Q: What Curie temperature has been measured for Ti0.93Co0.07O2 (film, anatase, approximate, after high-temperature anneal, no Co clusters seen)?
A: 650 K.